## RbCa2Fe4As4F2 (I4/mmm, 12442 type)
Lab-measured results
unit cell: a = 3.872 Å, c = 31.667 Å